Measured properties

[measured] Al (for He, 573 to 823 K): activation energy of diffusion = 130 kJ/mol
[measured] Ti (polycrystal, β, second term (Q2) of two-exponential fit, for Cr, 1243 to 1923 K): activation energy of diffusion = 147.8 kJ/mol
[measured] NaCl (extrinsic, below 820 K, for Na): activation energy of diffusion = 74 kJ/mol
[measured] Pu (δ, for Pu): activation energy of diffusion = 100 kJ/mol
[measured] Al0.420Ni0.580 (polycrystal, for Ni, 1273 to 1623 K): activation energy of diffusion = 216.5 kJ/mol
[measured] LiNbO3 (into Z-cut crystal, for Er, along c, 1273 to 1373 K): activation energy of diffusion = 210 kJ/mol
[measured] KBr (for Pb, 550 to 670 K): activation energy of diffusion = 87.5 kJ/mol
[measured] Sn (for Sn, along c, 425 to 500 K): activation energy of diffusion = 108.9 kJ/mol
[measured] InAs (for Ge, 900 to 1200 K): activation energy of diffusion = 113 kJ/mol
[measured] Mg (for Ce, 823 to 871 K): activation energy of diffusion = 176 kJ/mol
[measured] Cu (fcc, for Au): activation energy of diffusion = 207.75 kJ/mol
[measured] FeS2 (pyrite, natural mineral, Ambasaguas, for Fe): activation energy of diffusion = 42 kJ/mol
[measured] Al (interdiffusion, 0 to 0.2 at% Cu, for Cu, 778 to 908 K): activation energy of diffusion = 130.1 kJ/mol
[measured] Ta (bcc, for Ta): activation energy of diffusion = 413 kJ/mol
[measured] Mg (for Sb, along c, 781 to 896 K): activation energy of diffusion = 137.3 kJ/mol
[measured] Zn (for Zn, 513 to 691 K): activation energy of diffusion = 96.3 kJ/mol